Experimental results

Researchers measured NaPO3 (at 589 nm, least principal value) and found that its refractive index is 1.498. When CaZnSiO3(OH)2 (Cc, at 589 nm, clinohedrite, greatest principal value) is measured, the refractive index is 1.669. When BaClF (tetragonal, single value) is measured, the refractive index is 1.64. Researchers measured CaY(CO3)2F (at 589 nm, synchysite-(Y), in the basal plane) and found that its refractive index is 1.643. Researchers measured K2Al2(SO4)4 (at 589 nm, only one index listed) and found that its refractive index is 1.545. When TiO2 (at 589.3 nm, along c) is measured, the refractive index is 2.909. Researchers measured KH2PO4 (at 630 nm, in the basal plane) and found that its refractive index is 1.512. When CaFeSi2O6 (C2/c, at 589 nm, hedenbergite, greatest principal value) is measured, the refractive index is 1.771. When BaMg3Al2Si2O10(OH)2 (at 589 nm, kinoshitalite, single value) is measured, the refractive index is 1.633. When SrWO4 (I41/a, at 589.3 nm, scheelite, in the basal plane) is measured, the refractive index is 1.8947. When Al4Ta3O13(OH) (at 589 nm, simpsonite, in the basal plane) is measured, the refractive index is 2.034. When As2S3 (amorphous) is measured, the refractive index is 2.66. Researchers measured BaCrO4 (Pnma, at 589 nm, least principal value) and found that its refractive index is 1.81. When AgI (long-wavelength limit, n infinity) is measured, the refractive index is 2.13. When K2MnF5 (at 486 nm, greatest principal value) is measured, the refractive index is 1.456. Researchers measured LiNbO3 (film, at 632.8 nm, film on sapphire grown at 640 C, RBS thickness, in the basal plane) and found that its refractive index is 2.33. Researchers measured MgO (at 1529.52 nm, 296.45 K) and found that its refractive index is 1.715. When TlBr0.457I0.543 (at 1540 nm, KRS-5, smoothed tabulation, 298 K) is measured, the refractive index is 2.4062. When MnGaF5(H2O)7 (at 589 nm) is measured, the refractive index is 1.45. When YF3 (film, at 400 nm, polycrystalline film, average index) is measured, the refractive index is 1.58. Researchers measured GaAs0.375P0.625 (polycrystal, at 780 nm, Se- or Te-doped, n~1e18 cm-3, 87 K) and found that its refractive index is 3.3. When Ca5Si6O16(OH)2(H2O)6 (Imm2, at 589 nm, plombierite, greatest principal value) is measured, the refractive index is 1.575. When FeCO3 (at 589 nm, siderite, natural mineral, along c) is measured, the refractive index is 1.635. When BaF2 (Pnma, at 589 nm, PbCl2 type) is measured, the refractive index is 1.518.